RuBe2
Gap: 0 eV

BeS
Gap: 5.5 eV